composition, source, melting point [°C]
Na2SO4, experimental, 888
LaCl3(H2O)7, experimental, 94
Na3VF6 (α), experimental, 1045
"CeB6 (Pm-3m, CaB6 type)", experimental, 2550
Lu2O3 (Ia-3), experimental, 2450
"AgMg (Pm-3m, B2)", experimental, 820
Ga2Se3 (congruent), experimental, 1005
Cd(ReO4)2, experimental, 624
AsI3, experimental, 140.7
Tl2FeCl5, experimental, 290
As2O3 (claudetite), experimental, 313
Cu2MnGeSe4 (incongruent), experimental, 812
CsI, experimental, 623
Al2O3 (α), experimental, 2073
"MgSiO3 (incongruent, to forsterite and liquid)", experimental, 1557
YbCl2, experimental, 721
Lu2Si2O7 (congruent), experimental, 1900
"NaPrF4 (hexagonal, incongruent)", experimental, 810
La2Ti2O7, experimental, 1790
Sr, experimental, 789
Pt0.909Rh0.091 (solidus), experimental, 1820
AlB12 (approximate), experimental, 2200
TlBr0.42I0.58 (cubic), experimental, 414.5
Cu2Cd3GeS6 (incongruent), experimental, 1056
SiBrCl3, experimental, -62
Cd(NO3)2(H2O)4, experimental, 59
"SrAl12O19 (P63/mmc, hexagonal)", experimental, 1790
CrO3 (orthorhombic), experimental, 185
"La (γ, bcc)", experimental, 917
CsI (Na-doped), experimental, 621
H2SO4(H2O)3, experimental, -36.39
Ho, experimental, 1472